Reported measurements

| formula | Schottky barrier for electrons [eV], experimental |
|---|---|
| GaAs (n-type; average where reported values spread, with W, 300 K) | 0.8 |
| GaAs (n-type, before PtAs2 forms at the interface, with Pt, 298 K) | 0.84 |
| CdS (vacuum cleaved, with Au, 300 K) | 0.78 |
| Si (n-type, 1e16 cm-3 donors, with Au) | 0.8 |
| SiC (P63mc, (000-1) face, 6H, n-type, C-face, as-deposited contact, with MoSi2) | 1 |
| SiC (P63mc, (0001) face, 6H, n-type, laterally homogeneous, image-force lowering not corrected, with Pd) | 1.25 |
| SiO2 (amorphous, film, metal Fermi level to SiO2 conduction band edge, MOS structure, with Ag) | 4.2 |
| GaP (with Au, 300 K) | 1.3 |
| Si ((111) face, n-type, with Ni) | 0.59 |
| Si ((111) face, (1x1) interface, laterally homogeneous, with Au) | 0.87 |
| ZnO ((0001) face, Zn-terminated, n-type, with Ag) | 0.77 |
| Si (n-type, effective barrier after annealing at 650 C, with Al) | 0.81 |